Experimental results

| formula | heat capacity [J/(mol K)], lab-measured |
|---|---|
| UO2.3333 (α-U3O7, sample contained UO2 impurity, 298.15 K) | 71 |
| Np | 30 |
| Cu (room temperature or 0-100 C mean) | 24 |
| Re (P63/mmc, hexagonal close packed, mean value over range, 273 to 293 K) | 25 |
| Co (293 K) | 26 |
| W (mean over 0-100 °C, 273 to 373 K) | 24 |
| Ba (Im-3m, bcc (A2), 298 K) | 26 |
| Mg2SiO4 (forsterite, 300 K) | 118 |
| Zr (α (hexagonal)) | 25 |
| MnO2 (298.15 K) | 54 |
| ZnO (zincite) | 40 |
| BN (P63/mmc, h-BN, graphite-like hexagonal, 298.15 K) | 20 |
| Pb (fcc, room temperature or 0-100 C mean) | 26 |
| S (273 to 373 K) | 23 |
| Ba(OH)2(H2O)8 (solid) | 368 |
| Tb (hexagonal) | 29 |